Measured properties

Q: What Néel temperature has been measured for ErRu2Si2?
A: 5 K.

Q: What Néel temperature has been measured for ScFe4Al8?
A: 120 K.

Task: give the experimental result for MnF2 (body-centred tetragonal magnetic ion lattice).
Answer: Néel temperature 67 K

Q: What Néel temperature has been measured for Cr (Im-3m, bcc, bulk)?
A: 312 K.

Q: What Néel temperature has been measured for O2 (α)?
A: 24 K.

Q: What Néel temperature has been measured for Ce3Pd20Ge6 (Fm-3m, Cr23C6 type)?
A: 0.75 K.

Q: What Néel temperature has been measured for ErVO3 (distorted perovskite, V sublattice, onset of weak ferromagnetism)?
A: 109 K.

Q: What Néel temperature has been measured for Ca0.85Bi0.15MnO3 (orthorhombic perovskite)?
A: 110 K.

Task: give the experimental result for Mn0.95Co0.05O.
Answer: Néel temperature 125 K

Q: What Néel temperature has been measured for K2ReBr6?
A: 15.2 K.

Q: What Néel temperature has been measured for Gd0.35Sc0.65?
A: 60 K.

Task: give the experimental result for ZnV2O4 (I41/amd, tetragonal spinel).
Answer: Néel temperature 44 K

Q: What Néel temperature has been measured for Gd2Cl3?
A: 26.8 K.

Q: What Néel temperature has been measured for FeO (face-centered cubic)?
A: 188 K.

Q: What Néel temperature has been measured for Nd (P63/mmc, dhcp, hexagonal sites; cubic sites order at 7.5 K)?
A: 20 K.

Q: What Néel temperature has been measured for FeSiO3 (ferrosilite)?
A: 43 K.

Q: What Néel temperature has been measured for GdMn2 (Fd-3m, cubic Laves, approximate; canted antiferromagnet)?
A: 100 K.

Q: What Néel temperature has been measured for UPt3 (approximate, small-moment order, not seen in macroscopic probes)?
A: 6 K.

Q: What Néel temperature has been measured for KFeF4?
A: 137 K.

Task: give the experimental result for Fe0.343Co0.657Cl2(H2O)2 (upper of two magnetic transitions).
Answer: Néel temperature 12.1 K

Q: What Néel temperature has been measured for CeRuGeH (P4/nmm, ZrCuSiAs type)?
A: 4 K.

Q: What Néel temperature has been measured for RbMnCl3 (cubic, high-pressure phase)?
A: 112.5 K.

Task: give the experimental result for UBi (Fm-3m, NaCl type).
Answer: Néel temperature 285 K

Task: give the experimental result for DyNi2B2C.
Answer: Néel temperature 10 K